As measured, TiO2 (P42/mnm, rutile, at 10 GHz) is found to have a static permittivity of 100.
As measured, Ca4.38Ni0.62Nb2TiO12 (ceramic, microwave frequency (about 4 GHz)) is found to have a static permittivity of 42.
TiO2 (P42/mnm, rutile, at 1 MHz, along c, 298 K) was studied experimentally, and its static permittivity equals 170.
KClO4 was studied experimentally, and its static permittivity equals 5.9.
BaTiO3 (constant stress, [111]-poled multidomain, 5.5 um domains, along [111], 298 K) was studied experimentally, and its static permittivity equals 2762.
As measured, Ba4Sm2.6133Nd6.72Ti18O54 (ceramic, microwave frequency) is found to have a static permittivity of 82.7.
H2O (polycrystal, ice, from Curie-Weiss fit to data, 233 K) was studied experimentally, and its static permittivity equals 115.
As measured, Al2O3 (ceramic, at 1 MHz, substrate ceramic, 298 K) is found to have a static permittivity of 9.2.
As measured, SrCl2 (Fm-3m, fluorite, low temperature) is found to have a static permittivity of 6.94.
As measured, LiF (ceramic, microwave frequency, cold sintered and heat treated, highest value) is found to have a static permittivity of 8.45.
Al2O3 (corundum) was studied experimentally, and its static permittivity equals 9.9.
As measured, Al2O3 (ceramic, 99.7% purity) is found to have a static permittivity of 9.9.
CaCO3 (calcite, typical rounded value, at MHz to GHz) was studied experimentally, and its static permittivity equals 8.
CaCO3 (at 100 MHz, in the basal plane) was studied experimentally, and its static permittivity equals 8.5.
As measured, ZrO2 (film, wet anodized) is found to have a static permittivity of 22.
Ca0.65La0.35Ti0.65Al0.35O3 (ceramic, microwave frequency, undoped, approximate) was studied experimentally, and its static permittivity equals 41.
As measured, Ba2EuTaO6 (ceramic, microwave frequency) is found to have a static permittivity of 38.8.
As measured, Al2O3 (at 10 GHz, substrate) is found to have a static permittivity of 9.7.
As measured, LaBO3 (ceramic, at about 15 GHz, sintered at 1300 C) is found to have a static permittivity of 11.8.
CdS (P63mc, wurtzite, averaged) was studied experimentally, and its static permittivity equals 9.3.
As measured, BaTiO3 (tetragonal, unclamped, low frequency, in the basal plane) is found to have a static permittivity of 3600.
Ca3(PO4)2 (ceramic, α, microwave frequency, sintered 1500 C for 10 min) was studied experimentally, and its static permittivity equals 9.1.
As measured, CaCO3 (calcite) is found to have a static permittivity of 8.
As measured, RbF (low temperature) is found to have a static permittivity of 5.99.